{"formula": "Nb0.479Zr0.272W0.249 (bcc, quenched; composition converted from wt.% analysis)", "source": "measured", "superconducting temperature [K]": 8.9}
{"formula": "Pb (amorphous, amorphous or highly disordered)", "source": "measured", "superconducting temperature [K]": 7.16}
{"formula": "PdBi2 (I4/mmm, β)", "source": "measured", "superconducting temperature [K]": 5.1}
{"formula": "(W0.5Ru0.5)80P20 (amorphous)", "source": "measured", "superconducting temperature [K]": 4.57}
{"formula": "Zn (rounded value at zero pressure)", "source": "measured", "superconducting temperature [K]": 0.9}
{"formula": "Ga (amorphous, film, evaporated onto cryogenically cooled substrate, crystallises at 20-30 K)", "source": "measured", "superconducting temperature [K]": 8.4}
{"formula": "LaFeAsO0.89F0.11 (approximate value)", "source": "measured", "superconducting temperature [K]": 25}
{"formula": "Pd1.25Te2 (P-3m1, C6)", "source": "measured", "superconducting temperature [K]": 2.2}
{"formula": "Y0.8Pr0.2Ba2Cu3O7 (zero resistance, nominal oxygen content)", "source": "measured", "superconducting temperature [K]": 68}
{"formula": "Mo (film, approximate, thin film)", "source": "measured", "superconducting temperature [K]": 5}
{"formula": "In0.5Te0.5 (Pm-3m, simple cubic, metastable phase)", "source": "measured", "superconducting temperature [K]": 2.19}
{"formula": "Nb0.6Ru0.4 (Nb-base solid solution, possibly ordered)", "source": "measured", "superconducting temperature [K]": 1.2}
{"formula": "ErBa2Cu4O8 (powder, A-centered orthorhombic, onset)", "source": "measured", "superconducting temperature [K]": 80}
{"formula": "PbTl2 (half of normal resistance lost)", "source": "measured", "superconducting temperature [K]": 3.8}
{"formula": "Rh4Sc5Si10", "source": "measured", "superconducting temperature [K]": 8.54}
{"formula": "YBa2Cu4O8 (midpoint of specific heat jump)", "source": "measured", "superconducting temperature [K]": 80}
{"formula": "BaPb0.8Bi0.2O3", "source": "measured", "superconducting temperature [K]": 11}
{"formula": "Bi1.7Pb0.3Sr1.9La0.1CuO6 (as grown)", "source": "measured", "superconducting temperature [K]": 40.8}
{"formula": "TlBa1.25La0.75CuO5", "source": "measured", "superconducting temperature [K]": 57}
{"formula": "Bi2Sr2Ca0.8Na0.2Cu2O8 (ceramic, 2212, nominal composition, oxygen content not determined)", "source": "measured", "superconducting temperature [K]": 83}
{"formula": "RhSe1.75 (Pa-3, C2)", "source": "measured", "superconducting temperature [K]": 6}
{"formula": "YBa2Cu3O7 (oxygen content 6+delta)", "source": "measured", "superconducting temperature [K]": 92}
{"formula": "TiO (Fm-3m, rocksalt)", "source": "measured", "superconducting temperature [K]": 1}
{"formula": "Ba2Ca2Cu3O8", "source": "measured", "superconducting temperature [K]": 120}
{"formula": "Mo0.57Re0.43 (bcc)", "source": "measured", "superconducting temperature [K]": 11.6}
{"formula": "YBa2Cu3O7 (approximate; oxygen content about 7.0)", "source": "measured", "superconducting temperature [K]": 92}
{"formula": "V3Si", "source": "measured", "superconducting temperature [K]": 16}
{"formula": "Nb3Ge (film, highest value for films)", "source": "measured", "superconducting temperature [K]": 23}
{"formula": "TmNi2B2C (at 0.0010 T, onset 11 K)", "source": "measured", "superconducting temperature [K]": 10.8}
{"formula": "La0.8Sm0.2O0.5F0.5BiS2 (polycrystal)", "source": "measured", "superconducting temperature [K]": 2.83}
{"formula": "Ca(Fe0.937Co0.063)2As2 (from difference of zero-field and 9 T specific heat, broad transition)", "source": "measured", "superconducting temperature [K]": 14.1}
{"formula": "PdTe1.04 (P63/mmc, NiAs type)", "source": "measured", "superconducting temperature [K]": 2.11}